Experimental results

Gd (P63/mmc, hcp, 298 K) by measurement -> resistivity 130 μΩ cm
Cu (high purity, 673 K) by measurement -> resistivity 4.371 μΩ cm
Cr (residual resistivity subtracted, 295 K) by measurement -> resistivity 12.9 μΩ cm
MoSi2 (I4/mmm, tetragonal, 193 K) by measurement -> resistivity 18.9 μΩ cm
Ir by measurement -> resistivity 5.05 μΩ cm
PuPt2 (Fd-3m, MgCu2 type, 300 K) by measurement -> resistivity 113 μΩ cm
Ca (273.2 K) by measurement -> resistivity 3.11 μΩ cm
Fe (listed as dc conductivity, 298 K) by measurement -> resistivity 9.71 μΩ cm
Po (beta, 273 K) by measurement -> resistivity 44 μΩ cm
Cu (electrical conductivity) by measurement -> resistivity 1.67 μΩ cm
Os by measurement -> resistivity 8.123 μΩ cm
Al (polycrystal, soft annealed conductor wire, 293 K) by measurement -> resistivity 2.8 μΩ cm
Sn (373 K) by measurement -> resistivity 15.3 μΩ cm
Au0.005Pd0.995 (1 wt% Au, 100 K) by measurement -> resistivity 3.01 μΩ cm
ZrC (Fm-3m, rocksalt, 298 K) by measurement -> resistivity 75 μΩ cm
K (bcc, 293 K) by measurement -> resistivity 7.118 μΩ cm